Measured properties

composition, source, bond length [Å]
"ZrO2 (P42/nmc, tetragonal, shorter of two Zr-O distances, extrapolated to 0 K, for Zr-O)", experimental, 2